Experimental results

formula & method & bond length [Å] \\
\hline
ErCo2Si2 (I4/mmm, ThCr2Si2 type, for Co-Si) & experiment & 2.3 \\
Sn (tetrahedrally bonded semiconducting form, for Sn-Sn) & experiment & 2.8 \\
NaCl (Fm-3m, halite, six equal cation-anion distances, for Na-Cl) & experiment & 2.8 \\
Fe3Al2Si3O12 (Ia-3d, garnet, tetrahedral Z site, for Si-O) & experiment & 1.6 \\